Experimental results

- Bi2S3: band gap (measured) 1.5 eV
- InP (direct): band gap (measured) 1.36 eV